When LiI (Fm-3m, rock salt) is measured, the elastic constant C12 is 14 GPa.
Researchers measured TiO2 (P42/mnm, rutile, adiabatic, 298 K) and found that its elastic constant C12 is 178 GPa.
When LiF is measured, the elastic constant C12 is 47.7 GPa.
When Ni (bulk value) is measured, the elastic constant C12 is 147 GPa.
When Ge (Fd-3m, diamond) is measured, the elastic constant C12 is 48 GPa.
Researchers measured C (Fd-3m, diamond, 12C isotope (100%)) and found that its elastic constant C12 is 124.8 GPa.
When RbF (Fm-3m, NaCl type, 300 K) is measured, the elastic constant C12 is 14.49 GPa.
Researchers measured Nb and found that its elastic constant C12 is 133 GPa.
Researchers measured Cr (adiabatic, 298 K) and found that its elastic constant C12 is 67.8 GPa.
Researchers measured NaF (cubic, 298 K) and found that its elastic constant C12 is 24.2 GPa.
When HgIn2Te4 (I-42m, defect stannite, 77 K or room temperature) is measured, the elastic constant C12 is 25.4 GPa.
Researchers measured Ni (demagnetised, 298 K) and found that its elastic constant C12 is 160 GPa.
Researchers measured AgCl (Fm-3m, rock-salt, 300 K) and found that its elastic constant C12 is 36.4 GPa.
Researchers measured ZnSe and found that its elastic constant C12 is 48.81 GPa.
When Co (P63/mmc, hcp) is measured, the elastic constant C12 is 166.1 GPa.
When LiCsSO4 (orthorhombic, 298 K) is measured, the elastic constant C12 is 32.1 GPa.
Researchers measured Al2O3 (sapphire, 293 K) and found that its elastic constant C12 is 160 GPa.
When Hf (P63/mmc, α, hcp, adiabatic, 298 K) is measured, the elastic constant C12 is 77.2 GPa.
Researchers measured NaClO3 (298 K) and found that its elastic constant C12 is 14.2 GPa.
When Ho (P63/mmc, hcp, 300 K) is measured, the elastic constant C12 is 24.8 GPa.
Researchers measured Al (cubic) and found that its elastic constant C12 is 60.74 GPa.
When InAs (293 K) is measured, the elastic constant C12 is 45.4 GPa.
Researchers measured Cu0.98Ge0.02 and found that its elastic constant C12 is 118.2 GPa.
When NaCl (halite, 290 K) is measured, the elastic constant C12 is 12.58 GPa.